Table 2. Forbidden gap of some solids
Material	E_g (eV)
YRh4B4	0
ZnRh2O4	2.2
Rh2Sr	0
RhV3	0
LuRhO3	2.2
PRhTa	0